- LiMnSO4F (triplite): unit cell (measured) b = 6.42 Å, c = 10.04 Å
- Cu(UO2)2(PO4)2(H2O)8 (P4/n, metatorbernite, Z = 2 cell, doubled c): unit cell (measured) a = 6.97 Å, c = 17.31 Å